Researchers measured AgYb (Pm-3m, high-temperature form, CsCl type, for Ag-Yb) and found that its bond length is 3.19 Å. Researchers measured Cs2B18O28 (P2221, β, mean, triborate ring external, four-coordinated B, for B-O, 298 K) and found that its bond length is 1.461 Å.